Laboratory data

## Fe3Al2Si3O12 (almandine, 298 K)
Lab-measured results
standard entropy: 339.9 J/(mol K)

## ZrO2 (298 K)
Lab-measured results
standard entropy: 50.7 J/(mol K)

## Ba(OH)2 (Pnma, 298.15 K)
Lab-measured results
standard entropy: 107.28 J/(mol K)

## CuSO4 (298 K)
Lab-measured results
standard entropy: 113.5 J/(mol K)

## SrO (298 K)
Lab-measured results
standard entropy: 55.58 J/(mol K)

## Be3N2 (298 K)
Lab-measured results
standard entropy: 34.3 J/(mol K)

## SrO (298.15 K)
Lab-measured results
standard entropy: 55.42 J/(mol K)

## Sn (I41/amd, β (white tin), 298 K)
Lab-measured results
standard entropy: 51.246 J/(mol K)

## Na2C2 (tetragonal, 298 K)
Lab-measured results
standard entropy: 111 J/(mol K)

## Li2SO4(H2O) (P21, 298.15 K)
Lab-measured results
standard entropy: 164 J/(mol K)

## CaH2 (298.15 K)
Lab-measured results
standard entropy: 42 J/(mol K)

## Ir (Fm-3m, fcc, 298.15 K)
Lab-measured results
standard entropy: 35.48 J/(mol K)

## MgSiO3 (orthoenstatite, 298.15 K)
Lab-measured results
standard entropy: 65.5 J/(mol K)

## Cs2UO4 (298.15 K)
Lab-measured results
standard entropy: 219.66 J/(mol K)

## MgAl2O4 (298 K)
Lab-measured results
standard entropy: 80.59 J/(mol K)

## Ag (298 K)
Lab-measured results
standard entropy: 42.67 J/(mol K)

## MnFe2O4 (cubic, 298 K)
Lab-measured results
standard entropy: 154 J/(mol K)

## Ni3S2 (heazlewoodite, 298.15 K)
Lab-measured results
standard entropy: 133.2 J/(mol K)

## ZnI2 (298 K)
Lab-measured results
standard entropy: 161 J/(mol K)

## MnAl2O4 (cubic, 298 K)
Lab-measured results
standard entropy: 103.8 J/(mol K)

## CrSi2 (298 K)
Lab-measured results
standard entropy: 58.6 J/(mol K)

## BaF2 (298.15 K)
Lab-measured results
standard entropy: 96.7 J/(mol K)

## CaCO3 (298 K)
Lab-measured results
standard entropy: 88.7 J/(mol K)

## (NH4)2SO4 (298 K)
Lab-measured results
standard entropy: 220 J/(mol K)

## KCl (Fm-3m, B1, 298 K)
Lab-measured results
standard entropy: 82.65 J/(mol K)

## BeSO4 (tetragonal, 298 K)
Lab-measured results
standard entropy: 77.9 J/(mol K)

## IBr
Lab-measured results
standard entropy: 138.1 J/(mol K)

## PbS (cubic, 298 K)
Lab-measured results
standard entropy: 91.3 J/(mol K)

## NaNbO3 (rhombic, 298 K)
Lab-measured results
standard entropy: 117 J/(mol K)

## Mn2O3 (cubic, 298 K)
Lab-measured results
standard entropy: 110 J/(mol K)

## K2CO3(H2O)1.5
Lab-measured results
standard entropy: 203 J/(mol K)

## HgBr2 (298 K)
Lab-measured results
standard entropy: 172 J/(mol K)